Measured properties

Q: What activation energy of diffusion has been measured for Zr (polycrystal, α, for Be)?
A: 31.9 kcal/mol.

Task: give the experimental result for Ag0.918Cu0.082 (for Ag, 973 to 1113 K).
Answer: activation energy of diffusion 39.9 kcal/mol

Task: give the experimental result for Ti (polycrystal, β, lower-energy term of two, for Fe, 1173 to 1873 K).
Answer: activation energy of diffusion 31.6 kcal/mol

Q: What activation energy of diffusion has been measured for Cu (infinite dilution, for Zn)?
A: 45.6 kcal/mol.

Task: give the experimental result for U (Im-3m, γ, bcc, for U).
Answer: activation energy of diffusion 28.5 kcal/mol

Task: give the experimental result for Ti (polycrystal, β, high-energy term of two-exponential fit, for V, 1173 to 1813 K).
Answer: activation energy of diffusion 61.5 kcal/mol

Q: What activation energy of diffusion has been measured for UO2 (stoichiometric, self-diffusion, for O)?
A: 65 kcal/mol.

Q: What activation energy of diffusion has been measured for Pr (P63/mmc, polycrystal, dhcp, for Zn, 876 to 1040 K)?
A: 24.8 kcal/mol.

Q: What activation energy of diffusion has been measured for Fe0.764Al0.236 (polycrystal, for Co)?
A: 60 kcal/mol.

Task: give the experimental result for La (polycrystal, γ, for La, 1151 to 1183 K).
Answer: activation energy of diffusion 29.9 kcal/mol

Task: give the experimental result for Zr (Im-3m, polycrystal, β, for P, 1223 to 1473 K).
Answer: activation energy of diffusion 33.3 kcal/mol

Task: give the experimental result for Ti (α, for Fe, 973 to 1123 K).
Answer: activation energy of diffusion 26.4 kcal/mol

Task: give the experimental result for Cu0.902Pt0.098 (for Pt, 1179 to 1331 K).
Answer: activation energy of diffusion 52.6 kcal/mol

Task: give the experimental result for Mg2SiO4 (forsterite, Fe-Mg interdiffusion, high-temperature regime, for Fe, along a, 1398 to 1473 K).
Answer: activation energy of diffusion 67.6 kcal/mol

Q: What activation energy of diffusion has been measured for Ti (polycrystal, β, first of two listed Arrhenius terms, for Ni, 1198 to 1873 K)?
A: 29.6 kcal/mol.

Q: What activation energy of diffusion has been measured for Fe0.9789V0.0211 (polycrystal, α, paramagnetic, for Fe, 1373 to 1573 K)?
A: 61.5 kcal/mol.

Q: What activation energy of diffusion has been measured for Hf (Im-3m, polycrystal, β, 97.9% purity, for Hf, 2068 to 2268 K)?
A: 38.7 kcal/mol.

Q: What activation energy of diffusion has been measured for K (for K, 273 to 333 K)?
A: 9.4 kcal/mol.

Task: give the experimental result for Pr (polycrystal, β, for Zn, 1095 to 1194 K).
Answer: activation energy of diffusion 27 kcal/mol

Task: give the experimental result for Mo0.831Cr0.169 (for Cr, 1473 to 1623 K).
Answer: activation energy of diffusion 72.7 kcal/mol

Task: give the experimental result for U (polycrystal, gamma, for U, 1073 to 1343 K).
Answer: activation energy of diffusion 28.5 kcal/mol

Task: give the experimental result for Zr0.9834Nb0.0131Ta0.0035 (for Zr, 1173 to 1473 K).
Answer: activation energy of diffusion 33 kcal/mol

Task: give the experimental result for Zr (polycrystal, β, for Fe).
Answer: activation energy of diffusion 30 kcal/mol

Q: What activation energy of diffusion has been measured for Ni0.8321Mo0.1679 (for Co, 1323 to 1523 K)?
A: 65 kcal/mol.

Q: What activation energy of diffusion has been measured for SiO2 (amorphous, oxygen gas diffusion, for O, 1073 to 1323 K)?
A: 27 kcal/mol.

Task: give the experimental result for Fe2O3 (α, anhydrous, gas exchange, for O).
Answer: activation energy of diffusion 99.7 kcal/mol

Task: give the experimental result for Ti (polycrystal, β, for U, 1173 to 1673 K).
Answer: activation energy of diffusion 29.3 kcal/mol

Q: What activation energy of diffusion has been measured for W (volume diffusion, for Th, 2400 K)?
A: 120 kcal/mol.

Q: What activation energy of diffusion has been measured for C (graphite, for C)?
A: 163 kcal/mol.

Q: What activation energy of diffusion has been measured for W (chemical diffusion, 0-0.13 at% Fe, for Fe, 2200 to 2800 K)?
A: 142 kcal/mol.

Task: give the experimental result for ThO2 (Fm-3m, ceramic, fluorite, normal (Fickian) diffusion stage, Kr-85 introduced by ion bombardment, for Kr).
Answer: activation energy of diffusion 104 kcal/mol

Q: What activation energy of diffusion has been measured for Pb (polycrystal, for Ag, 473 to 583 K)?
A: 14.4 kcal/mol.